Experimental results

Experiments find that GdSi1.4 (α-GdSi2 type, Si-deficient, nominally GdSi2) has a unit cell of a = 4.09 Å, b = 4.01 Å, c = 13.44 Å.
Experiments find that Ir3Sn7 (Im-3m, Ir3Sn7 type (D8f)) has a unit cell of a = 9.36 Å.
Experiments find that Ca(UO2)2(PO4)2(H2O)10 (autunite) has a unit cell of a = 7 Å.
Experiments find that HgTe has a unit cell of a = 6.42 Å.
Experiments find that CaMg2 (P63/mmc, C14) has a unit cell of a = 6.23 Å, c = 10.12 Å.
Experiment gives MnSeO4 (β, ZnSO4 type) a unit cell of b = 9.23 Å.
Experiments find that UAl7.5Cu4.5 (I4/mmm, ThMn12 type) has a unit cell of a = 8.792 Å, c = 5.122 Å.
Experiments find that CuB(CN)4 (cubic) has a unit cell of a = 5.431 Å.
Experiment gives SrZnSiSe4 (orthorhombic) a unit cell of a = 10.867 Å, b = 10.718 Å, c = 6.292 Å.
Experiments find that MgNi2 (P63/mmc, C36) has a unit cell of a = 4.812 Å.
Experiments find that Mn2.7Mg0.1Al0.2O4 (I41/amd, tetragonal spinel) has a unit cell of c = 9.33 Å.
Experiment gives Hg3S2Cl2 (I213, α, cubic) a unit cell of a = 8.94 Å.
Experiments find that Y3Fe0.5SnS7 (hexagonal) has a unit cell of a = 9.595 Å, c = 6.189 Å.
Experiment gives Cu2TiIn (Fm-3m, Cu2MnAl type) a unit cell of a = 6.222 Å.
Experiment gives NiTe0.6 (tetragonal high-temperature phase, approximate composition, 1003 K) a unit cell of a = 2.865 Å, c = 6.62 Å.
Experiments find that PbHfO3 (orthorhombic perovskite, pseudo-monoclinic perovskite subcell, a = b, not the orthorhombic cell, 293 K) has a unit cell of a = 4.136 Å.
Experiment gives Co (P63mc, polycrystal, δ, minority phase in spark-eroded surface, never obtained pure) a unit cell of a = 8.288 Å, c = 10.542 Å.
Experiment gives NiSb (P63/mmc, breithauptite, NiAs type) a unit cell of a = 3.938 Å.
Experiment gives Fe0.924O (Fm-3m, wustite (B1), 296 K) a unit cell of a = 4.289 Å.
Experiment gives MgS (Fm-3m, NaCl, 298 K) a unit cell of a = 5.19 Å.
Experiments find that Cu2CoGeSe4 (orthorhombic) has a unit cell of c = 5.494 Å.
Experiments find that NaZnSO4F (monoclinic) has a unit cell of a = 6.689 Å, b = 8.632 Å, c = 7.087 Å.
Experiment gives Cs2ReCl6 (Fm-3m, K2PtCl6 type) a unit cell of a = 10.26 Å.
Experiment gives Ce3Br(SiS4)2 (monoclinic) a unit cell of b = 7.765 Å.